Measured properties

Experiments find that (ZrO2)0.97(Y2O3)0.03 (tetragonal, lattice diffusion, near 1400 C, for Zr, 1673 K) has an activation energy of diffusion of 515 kJ/mol. Experiment gives Si (for Au) an activation energy of diffusion of 196 kJ/mol. Experiment gives Al (for Mg) an activation energy of diffusion of 130 kJ/mol. Experiment gives Ge (for As) an activation energy of diffusion of 234 kJ/mol. Experiments find that Ni (for Al) has an activation energy of diffusion of 268 kJ/mol. Experiments find that CaF2 (for F, 623 to 1213 K) has an activation energy of diffusion of 193 kJ/mol. Experiment gives Co (chemical diffusion, 0-10 at% Mo, for Mo, 1273 to 1573 K) an activation energy of diffusion of 263.1 kJ/mol. Experiments find that W (for Si, 1773 to 2273 K) has an activation energy of diffusion of 322 kJ/mol. Experiments find that Mo0.23Ni0.77 (polycrystal, for Mo, 1373 to 1573 K) has an activation energy of diffusion of 207.2 kJ/mol. Experiments find that Si (for Cr, 1200 to 1500 K) has an activation energy of diffusion of 96.5 kJ/mol. Experiments find that Hf (P63/mmc, α (hcp), for O) has an activation energy of diffusion of 213 kJ/mol. Experiments find that Cd (for Au, along c, 448 to 583 K) has an activation energy of diffusion of 107 kJ/mol. Experiments find that WSi2 (bulk of silicide layer, liquid Cu between W and Si, for Si, 1423 to 1573 K) has an activation energy of diffusion of 76.6 kJ/mol. Experiments find that Cr0.2Ni0.8 (polycrystal, for Ni, 1313 to 1548 K) has an activation energy of diffusion of 286.8 kJ/mol. Experiments find that Zr (α, for Cr, in the basal plane, 1023 to 1121 K) has an activation energy of diffusion of 153.3 kJ/mol. Experiments find that Fe (α, for C) has an activation energy of diffusion of 85.4 kJ/mol. Experiment gives Fe73Al27 (Im-3m, A2, for Cr) an activation energy of diffusion of 232 kJ/mol. Experiment gives Ti (polycrystal, α, for C, 873 to 1073 K) an activation energy of diffusion of 127.7 kJ/mol. Experiment gives Pt (for Pt, 1523 to 2000 K) an activation energy of diffusion of 282 kJ/mol. Experiment gives Cu (dilute, for Cu) an activation energy of diffusion of 197 kJ/mol. Experiment gives NaAlSi3O8 (albite, for Rb, 1003 to 1273 K) an activation energy of diffusion of 283 kJ/mol. Experiment gives Si (for Al, 1400 to 1700 K) an activation energy of diffusion of 323 kJ/mol. Experiments find that Ag (fcc, monovacancy term of two-exponential fit, for Ag) has an activation energy of diffusion of 170 kJ/mol. Experiment gives In (randomly oriented single crystals, for Au, 298 to 423 K) an activation energy of diffusion of 28.1 kJ/mol. Experiment gives TiAl (P4/mmm, L1_0, for Zr) an activation energy of diffusion of 348 kJ/mol. Experiments find that Ti (beta, for H, 773 to 1373 K) has an activation energy of diffusion of 36.9 kJ/mol. Experiment gives Ni (lattice self-diffusion, for Ni, 1123 to 1373 K) an activation energy of diffusion of 276 kJ/mol. Experiment gives Ni (chemical interdiffusion, 0-0.93 at% Mo, for Mo, 1423 to 1673 K) an activation energy of diffusion of 288 kJ/mol. Experiment gives Zr (Im-3m, β (bcc), for O) an activation energy of diffusion of 172 kJ/mol. Experiments find that CaCO3 (R-3c, calcite, in CO2, for C, 879 to 1121 K) has an activation energy of diffusion of 242.7 kJ/mol. Experiment gives Co0.49Ni0.51 (polycrystal, ferromagnetic region, for Co, 974 to 1072 K) an activation energy of diffusion of 257.5 kJ/mol. Experiments find that Ti (P63/mmc, α (hcp), implanted solute, for Al, 948 to 1073 K) has an activation energy of diffusion of 326 kJ/mol.